Experiments find that InSb (300 K) has a unit cell of a = 6.47 Å. Experiment gives Rh3V (Pm-3m, L1_2) a unit cell of a = 3.79 Å. Experiment gives NpPt3 (P63/mmc, TiNi3 type) a unit cell of a = 5.81 Å. Experiments find that Nb0.78Si0.22 (Fm-3m, fcc, disordered solid solution, recovered after 60 GPa shock of amorphous alloy) has a unit cell of a = 4.05 Å.